Experiment gives Al2SiO5 (sillimanite, 1273 K) a thermal conductivity of 3.3 W/(m K).

Experiment gives GaAs (lightly doped, 300 K) a thermal conductivity of 50 W/(m K).

Experiments find that Ag (>99.98% pure, 373 K) has a thermal conductivity of 416 W/(m K).

Experiment gives Se (along c, 400 K) a thermal conductivity of 3 W/(m K).

Experiments find that C (amorphous, 300 K) has a thermal conductivity of 1.4 W/(m K).

Experiment gives MgF2 (tetragonal, along c, 300 K) a thermal conductivity of 21 W/(m K).

Experiment gives SiC (F-43m, polycrystal, β, transparent CVD, highly <111> oriented, 300 K) a thermal conductivity of 214 W/(m K).

Experiment gives Al (99% pure Al, 113 K) a thermal conductivity of 215 W/(m K).

Experiments find that C (Fd-3m, film, diamond, CVD diamond) has a thermal conductivity of 1100 W/(m K).

Experiment gives Al (Fm-3m, cubic close-packed, 300 K) a thermal conductivity of 240 W/(m K).

Experiment gives Pt0.442Rh0.558 (60 wt% Pt, 40 wt% Rh, 300 K) a thermal conductivity of 47 W/(m K).

Experiments find that Sr0.9La0.1TiO3 (ceramic, n-type, Bi2O3 added in synthesis, 1100 K) has a thermal conductivity of 1.3 W/(m K).

Experiment gives VN (ceramic, pressed and sintered, 298 K) a thermal conductivity of 31 W/(m K).

Experiments find that LaSb (Fm-3m, NaCl type, 298 K) has a thermal conductivity of 17 W/(m K).

Experiment gives Ru (polycrystal, 600 K) a thermal conductivity of 108 W/(m K).

Experiment gives Cu0.706Zn0.294 (173 K) a thermal conductivity of 90 W/(m K).

Experiments find that CrSi2 (bulk sample, 300 K) has a thermal conductivity of 10 W/(m K).

Experiments find that Cr (200 K) has a thermal conductivity of 111 W/(m K).

Experiment gives Al (unreinforced metal) a thermal conductivity of 221 W/(m K).

Experiment gives Mn3B4 a thermal conductivity of 8.6 W/(m K).

Experiment gives CaF2 a thermal conductivity of 9.6 W/(m K).

Experiment gives ThO2 (density 9110 kg/m3, 1000 K) a thermal conductivity of 3.7 W/(m K).

Experiment gives Sn0.9Ge0.1Se (polycrystal, p-type, 400 K) a thermal conductivity of 0.39 W/(m K).

Experiment gives Bi2Te3 (film, 1.0 at% Ni-doped, electrodeposited, fine-grained) a thermal conductivity of 0.62 W/(m K).